Mg3(NH4)2(PO3OH)4(H2O)8 (P-1, at 589 nm, hannayite, least principal value) by measurement -> refractive index 1.504
As2O3 (at 589 nm, cation coordination 3, mean if anisotropic) by measurement -> refractive index 1.755
In0.53Al0.11Ga0.36As (film, at 1550 nm) by measurement -> refractive index 3.46
FeTeO3(OH)(H2O) (at 589 nm, sonoraite, middle principal value) by measurement -> refractive index 2.023
KMgCl3(H2O)6 (Pnna, at 589 nm, carnallite, least principal value) by measurement -> refractive index 1.468
Pb2ScTaO6 (at 633 nm, perovskite) by measurement -> refractive index 2.471
GaAs (at 652.4 nm, 298 K) by measurement -> refractive index 3.826
NaCl (Fm-3m, at 2076 nm, rock salt) by measurement -> refractive index 1.526